Sm2Fe17N2.56 (powder, Th2Zn17 type) by measurement -> Curie temperature 472 °C